Reported measurements

Experiments find that TiO2 (enthalpy of atomisation at 298.15 K, 298.15 K) has a cohesive energy of 1913 kJ/mol.